Reported measurements

As measured, Si (acceptor (-/0), interstitial Ti, assignment aided by calculation, for TiH complex) is found to have a defect level below the conduction band of 0.08 eV.
As measured, CdSe (hexagonal, Fe2+ d level, substitutional on cation site, for Fe) is found to have a defect level below the conduction band of 1.2 eV.
As measured, Si (for Pt) is found to have a defect level below the conduction band of 0.22 eV.
As measured, Si (for Mn4 cluster) is found to have a defect level below the conduction band of 0.59 eV.
As measured, GaAs (deep acceptor, Cr3+/Cr2+; semi-insulating, for Cr) is found to have a defect level below the conduction band of 0.77 eV.
Si (donor, 1.75e14 cm-3 As, for As) was studied experimentally, and its defect level below the conduction band equals 0.056 eV.
As measured, Si (ascribed to V2O2, float-zone, high-temperature electron irradiated, for V2O2 complex) is found to have a defect level below the conduction band of 0.36 eV.
SiC (6H, electron trap T1B, n-type N-doped, DLTS activation energy, tentative assignment, for carbon vacancy-carbon antisite complex) was studied experimentally, and its defect level below the conduction band equals 0.4 eV.
As measured, Si (acceptor, 0/- transition, for vacancy-oxygen pair (A-center)) is found to have a defect level below the conduction band of 0.17 eV.
As measured, Ge (donor, n-type, after Zr in-diffusion at 650-750 C in hydrogen, for Zr) is found to have a defect level below the conduction band of 0.31 eV.
TiO2 (P42/mnm, polycrystal, rutile, donor, doubly ionized, approximate, tentative assignment, moderately reduced sample, for O vacancy) was studied experimentally, and its defect level below the conduction band equals 1.2 eV.
Si (double donor, singly ionized substitutional Se (A-center), for Se) was studied experimentally, and its defect level below the conduction band equals 0.57 eV.